Reported measurements

By experiment, one obtains for Fe (1.1 wt% C, for C, 1173 to 1523 K) a diffusion prefactor D0 of 0.486 cm²/s. By experiment, one obtains for W (polycrystal, very low N content, for N, 873 to 1073 K) a diffusion prefactor D0 of 4.3 cm²/s. Measurements on Mg2SiO4 (MgSiO3 buffered, all directions together, for Si, 1523 to 1793 K) yield a diffusion prefactor D0 of 7.58e-05 cm²/s. By experiment, one obtains for U (Im-3m, γ (bcc), high-temperature linear part of Arrhenius plot, for Fe) a diffusion prefactor D0 of 0.000269 cm²/s. Measurements on BeO (for O, 1573 to 1973 K) yield a diffusion prefactor D0 of 2.95e-05 cm²/s. Measurements on Ta (for Ta, 1473 to 2573 K) yield a diffusion prefactor D0 of 0.124 cm²/s. Measurements on CsF (polycrystal, for Cs, 753 to 913 K) yield a diffusion prefactor D0 of 0.1 cm²/s. By experiment, one obtains for Si (amorphous, film, undoped a-Si:H, 14 at.% H, for H) a diffusion prefactor D0 of 0.03 cm²/s. By experiment, one obtains for Cu (polycrystal, chemical interdiffusion coefficient, for Zn, 1105 to 1223 K) a diffusion prefactor D0 of 0.412 cm²/s. By experiment, one obtains for Fe (Fm-3m, austenite (fcc), Fe-C alloy, 0.2% C, for C, 1123 to 1573 K) a diffusion prefactor D0 of 0.365 cm²/s. By experiment, one obtains for NaBr (for Na, 770 to 950 K) a diffusion prefactor D0 of 0.67 cm²/s. Measurements on Ni (self-diffusion, for Ni) yield a diffusion prefactor D0 of 1.3 cm²/s. By experiment, one obtains for Al (polycrystal, for Sn, 673 to 873 K) a diffusion prefactor D0 of 0.245 cm²/s. Measurements on V (combined data from several sources, for N, 440 to 630 K) yield a diffusion prefactor D0 of 0.011 cm²/s. Measurements on Fe (γ, for C) yield a diffusion prefactor D0 of 0.15 cm²/s. By experiment, one obtains for Ag (volume self-diffusion, for Ag) a diffusion prefactor D0 of 0.895 cm²/s. By experiment, one obtains for W (lattice diffusion, for Th) a diffusion prefactor D0 of 1 cm²/s. Measurements on Zn (for Ag, along c, 593 to 688 K) yield a diffusion prefactor D0 of 0.31 cm²/s. Measurements on Ti (β, chemical interdiffusion, 0-10 at% Zr, for Zr, 1173 to 1573 K) yield a diffusion prefactor D0 of 0.018 cm²/s. Measurements on Ti0.5Nb0.5C (Fm-3m, rock-salt, for Nb, 2393 to 2553 K) yield a diffusion prefactor D0 of 470 cm²/s. Measurements on Ti0.85Fe0.15 (beta, for Fe, 1198 to 1473 K) yield a diffusion prefactor D0 of 52.5 cm²/s. Measurements on ZrO2 (for O, 773 to 1173 K) yield a diffusion prefactor D0 of 0.00973 cm²/s. Measurements on SiC (for Al) yield a diffusion prefactor D0 of 8 cm²/s. By experiment, one obtains for Zr (β, for S, 1428 to 1523 K) a diffusion prefactor D0 of 28 cm²/s. By experiment, one obtains for Ge (for Co, 1023 to 1123 K) a diffusion prefactor D0 of 0.16 cm²/s. Measurements on InAs (for Cu) yield a diffusion prefactor D0 of 0.022 cm²/s. By experiment, one obtains for V (for V, 1600 to 2100 K) a diffusion prefactor D0 of 210 cm²/s. Measurements on Co79Fe21 (polycrystal, for Co, 1373 to 1573 K) yield a diffusion prefactor D0 of 0.54 cm²/s. Measurements on Li (polycrystal, for Zn, 333 to 448 K) yield a diffusion prefactor D0 of 0.57 cm²/s. Measurements on CdMg3 (disordered, for Cd, 428 to 554 K) yield a diffusion prefactor D0 of 1.2e-06 cm²/s. Measurements on Ni0.79Co0.21 (for Ni, 1439 to 1683 K) yield a diffusion prefactor D0 of 0.45 cm²/s. Measurements on Fe (Fm-3m, polycrystal, γ, for S, 1223 to 1523 K) yield a diffusion prefactor D0 of 1.7 cm²/s.